Experimental results

- Ba8Cu5Si6Ge35 (298 K): Poisson's ratio (measured) 0.22
- CdSe (P63mc): Poisson's ratio (measured) 0.37
- Cu (polycrystal, tough pitch copper): Poisson's ratio (measured) 0.33
- (ZrO2)0.88(Y2O3)0.12 (Fm-3m, fluorite, Hill average from single-crystal constants, 298 K): Poisson's ratio (measured) 0.29
- UO2 (Fm-3m, fluorite, from stiffness constants, along [100]): Poisson's ratio (measured) 0.23
- V (bcc): Poisson's ratio (measured) 0.36
- Si3N4 (ceramic, commercial sintered ceramic): Poisson's ratio (measured) 0.24
- CoCrFeMnNi (polycrystal): Poisson's ratio (measured) 0.26
- Fe (cubic): Poisson's ratio (measured) 0.27
- Na: Poisson's ratio (measured) 0.34
- Nd (polycrystal, 298 K): Poisson's ratio (measured) 0.31
- TiZrHfBeCu (amorphous): Poisson's ratio (measured) 0.35
- Cu0.706Zn0.294 (polycrystal, 70-30 brass, nominal composition): Poisson's ratio (measured) 0.33
- ZrB2 (ceramic, hot-pressed, transverse direction, some anisotropy, 298 K): Poisson's ratio (measured) 0.11
- SiO2 (amorphous, vitreous silica): Poisson's ratio (measured) 0.16
- Pt (fcc): Poisson's ratio (measured) 0.38
- SiC (ceramic): Poisson's ratio (measured) 0.16
- BaAl2Si2O8 (celsian, 298 K): Poisson's ratio (measured) 0.32
- LaB6 (from elastic constants, c12/(c11+c12), along [100], 200 K): Poisson's ratio (measured) 0.036
- SiO2 (amorphous, 298 K): Poisson's ratio (measured) 0.16
- W (bcc, transverse strain along cube axis; derived from single-crystal elastic constants, along [100]): Poisson's ratio (measured) 0.28
- Pb (polycrystal, commercial purity, 298 K): Poisson's ratio (measured) 0.44
- Fe2SiO4 (isotropic, derived from measured elastic moduli, 400 K): Poisson's ratio (measured) 0.34
- Al2O3 (R-3c, ceramic, corundum, 0% porosity, 298 K): Poisson's ratio (measured) 0.24
- LaB6: Poisson's ratio (measured) 0.2
- U (orthorhombic): Poisson's ratio (measured) 0.23
- ZrO2 (ceramic, monoclinic): Poisson's ratio (measured) 0.3
- Sr: Poisson's ratio (measured) 0.3
- W (300 K): Poisson's ratio (measured) 0.28
- Y (derived from other measured elastic data): Poisson's ratio (measured) 0.27
- Cu (oxygen-free grade, 298 K): Poisson's ratio (measured) 0.34
- Ta (isotropic aggregate, 293 K): Poisson's ratio (measured) 0.34